Measured properties

composition	heat capacity (experimental) [J/(mol K)]
Pu (α, 293 K)	32
Nb (293 K)	25
Al2O3 (sample density 3890 kg/m3, 300 K)	79.5
Os (273 K)	24.5
Cr (mean over 0 to 100 C, 273 to 373 K)	24.1
Y3Al5O12 (cubic garnet, 300 K)	350
SrCl2 (298 K)	79.19
Sr (298 K)	26.36
C (graphite, mean over 20-100 C, 293 to 373 K)	9.73
Sn (body-centred tetragonal)	26.8
SrUO4 (α (rhombohedral), 298.15 K)	130.62
NaOH (298.15 K)	59.57
NaCl (Fm-3m, B1, 298 K)	50.5
PbO2 (273 K)	62.1
Ag2S (α, orthorhombic, 298 K)	76.51
Ag (298 K)	25.2
Sb (273 to 373 K)	25
LiBr (from polynomial fit to data, 298.15 K)	49.059
PbCO3 (Pnma, cerussite, 298 K)	87.4
ZnS	48
As2S3 (amorphous)	110
Ca2MgSi2O7 (P-421m, akermanite, 298 K)	214.1
LiBr (Fm-3m, rock-salt, 298 K)	51.9
Sb (mean specific heat)	25.6
KAl2(AlSi3O10)(OH)2 (muscovite, 298.15 K)	326.1
Ge (298 K)	23.38
MgSiO3 (enstatite (monoclinic), 298 K)	82.12
Ti (film, 298 K)	25.8
Ni3S2 (298 K)	117.74
ZrO2 (298 K)	56.4
NaBr (298 K)	51
LiH (298 K)	27.87